Table 6. Band gap of some solids
Material	Eg (eV)
CuGa0.75In0.25Se2	1.46
Li3CuO3	0.88
CuAgZnSnS4	1.4
Cu2MnSnS4	1.59